Reported measurements

By experiment, one obtains for Si (double donor, first donor level (0/+), for S) a defect level below the conduction band of 318 meV.

By experiment, one obtains for Si (donor, ground state A1, for Bi) a defect level below the conduction band of 70.6 meV.

By experiment, one obtains for GaN (donor, approximate thermal activation energy, temperature-independent prefactor assumed, for Si) a defect level below the conduction band of 27 meV.

Measurements on Ge (Cu2- level, for Cu, 20 to 300 K) yield a defect level below the conduction band of 260 meV.

By experiment, one obtains for Si (donor, 1s(A1) ground state, for P) a defect level below the conduction band of 45.5 meV.

By experiment, one obtains for Al0.15Ga0.85As (donor, apparent ionisation energy, LPE, for Sn) a defect level below the conduction band of 6 meV.

Measurements on GaP (neutral N electron trap, approximate, for N) yield a defect level below the conduction band of 8 meV.

By experiment, one obtains for Si (donor, ground state 1s(A1), for P) a defect level below the conduction band of 45.59 meV.

By experiment, one obtains for InP (donor, for Te) a defect level below the conduction band of 8 meV.

By experiment, one obtains for GaN (donor, activation energy, for Si) a defect level below the conduction band of 30 meV.

Measurements on GaP (F-43m, zincblende, donor, Ga site, for Sn) yield a defect level below the conduction band of 65 meV.